Experiments find that PbAl3(AsO4)(SO4)(OH)6 (hidalgoite, rhombohedral) has a unit cell of c = 17.097 Å.

Experiment gives MgNi2 (P63/mmc, powder, MgNi2 type, secondary phase, in situ under 25 bar D2, 298 K) a unit cell of a = 4.836 Å, c = 15.85 Å.

Experiments find that Sr2NaNb5O15 (tungsten bronze, pseudo-tetragonal cell) has a unit cell of a = 12.356 Å, b = 12.356 Å, c = 3.898 Å.

Experiment gives CoO (Fm-3m, rock salt) a unit cell of a = 4.24 Å.

Experiments find that K2HfF6 has a unit cell of a = 6.592 Å, b = 11.485 Å, c = 6.91 Å.

Experiments find that Ce0.95Ca0.05O1.95 (Fm-3m, powder, fluorite) has a unit cell of a = 5.415 Å.

Experiments find that NiTe2 (P-3m1, CdI2 type) has a unit cell of a = 3.87 Å.

Experiments find that Na4SrCeTi(Si8O22)F(H2O)5 (seidite-(Ce)) has a unit cell of a = 24.74 Å, b = 7.19 Å, c = 14.47 Å.